Laboratory data

As measured, AlAs (F-43m, zincblende) is found to have a Poisson's ratio of 0.3. Cs was studied experimentally, and its Poisson's ratio equals 0.29. Fe was studied experimentally, and its Poisson's ratio equals 0.31. As measured, RbCdF3 (Pm-3m, perovskite (cubic), Hill average from single-crystal constants, 298 K) is found to have a Poisson's ratio of 0.32. As measured, Mg2Al4Si5O18 (cordierite) is found to have a Poisson's ratio of 0.3. Si3N4 (ceramic, hot pressed) was studied experimentally, and its Poisson's ratio equals 0.26. SiO2 (amorphous, F-doped, low OH) was studied experimentally, and its Poisson's ratio equals 0.17. As measured, ZnTe is found to have a Poisson's ratio of 0.3. As measured, Al (Fm-3m, fcc) is found to have a Poisson's ratio of 0.33. FeNiCo (polycrystal) was studied experimentally, and its Poisson's ratio equals 0.35. As measured, BaTiO3 (296 K) is found to have a Poisson's ratio of 0.34. Si3N4 (ceramic, representative engineering ceramic) was studied experimentally, and its Poisson's ratio equals 0.3. NbC (298 K) was studied experimentally, and its Poisson's ratio equals 0.22. As measured, CaCO3 (calcite) is found to have a Poisson's ratio of 0.31. As measured, Ce (γ, 298 K) is found to have a Poisson's ratio of 0.24. As measured, Cu (polycrystal, annealed, approximate value, 298 K) is found to have a Poisson's ratio of 0.34. As measured, SiO2 (amorphous, silica glass, 1273 K) is found to have a Poisson's ratio of 0.17. Ge (isotropic aggregate from single-crystal elastic constants) was studied experimentally, and its Poisson's ratio equals 0.21. ZrO2 (ceramic, sintered) was studied experimentally, and its Poisson's ratio equals 0.31. Fe (Im-3m, alpha, bcc) was studied experimentally, and its Poisson's ratio equals 0.28. Re was studied experimentally, and its Poisson's ratio equals 0.3. As measured, Fe80B20 (amorphous, 293 K) is found to have a Poisson's ratio of 0.3. As measured, Au (form of sample not known) is found to have a Poisson's ratio of 0.42. ZnS (α) was studied experimentally, and its Poisson's ratio equals 0.3. Pt (polycrystal, annealed, 296 K) was studied experimentally, and its Poisson's ratio equals 0.38. MgF2 (298 K) was studied experimentally, and its Poisson's ratio equals 0.28. SiC (ceramic, 6H, 15R and 3C mixture, commercial pressure-densified SiC-N, mixed polytypes) was studied experimentally, and its Poisson's ratio equals 0.17. YBa2Cu3O7 (nominal oxygen content) was studied experimentally, and its Poisson's ratio equals 0.26. As measured, Ni (Nickel 200, commercial purity, 298 K) is found to have a Poisson's ratio of 0.31. As measured, WC (hexagonal) is found to have a Poisson's ratio of 0.21. As measured, Yb2O3 (cubic) is found to have a Poisson's ratio of 0.28. Si3N4 (α) was studied experimentally, and its Poisson's ratio equals 0.26.